Experiment gives Al2O3 (ceramic, 99% alumina grade) a thermal conductivity of 38.9 W/(m K).

Experiment gives YAlO3 a thermal conductivity of 14 W/(m K).

Experiment gives SiO2 (quartz, along c, 400 K) a thermal conductivity of 7.6 W/(m K).

Experiment gives Cd (293 K) a thermal conductivity of 95 W/(m K).

Experiments find that Zr0.5Hf0.5Ni0.8Pd0.2Sn0.99Sb0.01 (half-Heusler, lattice part, approximate, 800 K) has a thermal conductivity of 3 W/(m K).

Experiment gives Al2O3 (ceramic, alumina ceramic, density 3.72 g/cm3, 298 K) a thermal conductivity of 24 W/(m K).

Experiments find that ZrNiSn (F-43m, half-Heusler, 298 K) has a thermal conductivity of 8.8 W/(m K).

Experiments find that Si (1600 K) has a thermal conductivity of 22 W/(m K).

Experiment gives BeO (refractory material, 873.2 K) a thermal conductivity of 61 W/(m K).

Experiments find that Ti2AlN (lattice part, Wiedemann-Franz electronic part subtracted; defective sample, 298 K) has a thermal conductivity of 11 W/(m K).

Experiments find that Rb (solid at melting point, 312 K) has a thermal conductivity of 58 W/(m K).

Experiments find that Zn (along c, 298 K) has a thermal conductivity of 124.2 W/(m K).

Experiments find that CrN (973 K) has a thermal conductivity of 6.8 W/(m K).

Experiments find that ZnS (multispectral-grade CVD, 298 K) has a thermal conductivity of 27.2 W/(m K).

Experiments find that Al2O3 (ceramic, 99.5% pure alumina, 298 K) has a thermal conductivity of 34 W/(m K).

Experiment gives LaF3 (hexagonal, 300 K) a thermal conductivity of 5.1 W/(m K).

Experiment gives MgAl2O4 (ceramic, spinel, average of commercial products, 298 K) a thermal conductivity of 17 W/(m K).

Experiments find that Sn (polycrystal, 80 K) has a thermal conductivity of 92 W/(m K).

Experiments find that BeO (ceramic, dense, 373 K) has a thermal conductivity of 219.8 W/(m K).

Experiment gives MoS2 (film, 3 layers, CVD, in the basal plane, 300 K) a thermal conductivity of 44.8 W/(m K).

Experiments find that CdCr2Se4 (Fd-3m, polycrystal, spinel, hot-pressed, >90% dense, 298 K) has a thermal conductivity of 3 W/(m K).

Experiments find that ZrC (Fm-3m, ceramic, NaCl type, 293 K) has a thermal conductivity of 20.52 W/(m K).

Experiment gives Sn (β, 333.15 K) a thermal conductivity of 62 W/(m K).

Experiment gives UN (1003 K) a thermal conductivity of 21 W/(m K).

Experiments find that NaCl (natural crystal, 273 K) has a thermal conductivity of 5.49 W/(m K).

Experiment gives Pd (373 K) a thermal conductivity of 76.02 W/(m K).

Experiments find that Al (fcc, 293 K) has a thermal conductivity of 235 W/(m K).

Experiment gives MoSi2 (ceramic, 1373 K) a thermal conductivity of 17 W/(m K).

Experiment gives Al2O3 (773 K) a thermal conductivity of 14.6 W/(m K).

Experiment gives Mg (729 K) a thermal conductivity of 130.7 W/(m K).

Experiments find that EuB6 (300 K) has a thermal conductivity of 18 W/(m K).

Experiments find that U0.8Pu0.2O2 (2000 K) has a thermal conductivity of 2.4 W/(m K).